compound, source, unit cell
"Pu2O3 (P-3m1, La2O3 type)", measured, "a = 3.841 Å, c = 5.958 Å"
PbFe2(AsO4)2(OH)2 (carminite), measured, "a = 12.25 Å, b = 16.52 Å, c = 7.64 Å"
VS (NiAs type), measured, a = 3.37 Å
Na3AuS2 (R-3c), measured, "a = 7.623 Å, c = 16.672 Å"
CuAlSiTe4 (tetragonal), measured, "a = 6.014 Å, c = 5.937 Å"
"PrCu2Si2 (I4/mmm, powder, ThCr2Si2 type, 300 K)", measured, "a = 4.085 Å, c = 9.931 Å"
Ca(Mn0.5Ta0.5)O3 (monoclinic), measured, "a = 3.9 Å, b = 3.87 Å, c = 3.9 Å"
"Pt3In7 (Im-3m, D8f)", measured, a = 9.435 Å